The band gap is 1.2 eV for Tl2S and 1.7 eV for Tl4SiSe4.